Experiments find that Cr (at 10000 nm, 5N pure, electropolished and vacuum annealed, 298 K) has a reflectance of 94.6 %.
Experiments find that NH4Br (at 23000 nm, solid, residual-ray band) has a reflectance of 6 %.
Experiment gives Pb19Sb13S35Cl7 (at 440 nm, ardaite, R2, polarised, natural mineral) a reflectance of 33.2 %.
Experiment gives Bi (at 370 nm, native bismuth, unpolarised, mean of many mineral grains) a reflectance of 48.1 %.